Reported measurements

## SiO2 (amorphous, fused silica, flame hydrolysis (wet), Type III)
Experimental results
Poisson's ratio: 0.17

## NaBr
Experimental results
Poisson's ratio: 0.26

## Zr (hexagonal)
Experimental results
Poisson's ratio: 0.33

## In (298 K)
Experimental results
Poisson's ratio: 0.45

## Al2O3 (-S12/S11, stress along a, strain in basal plane, along a, 298 K)
Experimental results
Poisson's ratio: 0.3

## ZrSiO4 (298 K)
Experimental results
Poisson's ratio: 0.25

## MgO (Kodak Irtran 5)
Experimental results
Poisson's ratio: 0.2

## Ca5(PO4)3(OH) (P63/m, hydroxyapatite)
Experimental results
Poisson's ratio: 0.3

## Re (polycrystal, hexagonal, derived from measured elastic moduli)
Experimental results
Poisson's ratio: 0.26

## Fe (polycrystal, drawn rod)
Experimental results
Poisson's ratio: 0.28

## Cu (220 K)
Experimental results
Poisson's ratio: 0.34

## Y3Fe5O12 (garnet, Hill average of single-crystal stiffnesses, 298 K)
Experimental results
Poisson's ratio: 0.29

## Sm0.20Y0.80S (Fm-3m, NaCl type, along [111])
Experimental results
Poisson's ratio: 0.34

## U
Experimental results
Poisson's ratio: 0.24

## Hg2I2 (tetragonal, Hill average from single-crystal constants, 298 K)
Experimental results
Poisson's ratio: 0.37

## V (industrially pure)
Experimental results
Poisson's ratio: 0.35